## ZrO2 (Fm-3m, film, cubic, phase in plasma-sprayed ZrO2-CaO coating, may contain Ca)
Lab-measured results
unit cell: a = 5.128 Å

## LuMn5 (LuMn5 type, hP12)
Lab-measured results
unit cell: a = 5.186 Å, c = 8.566 Å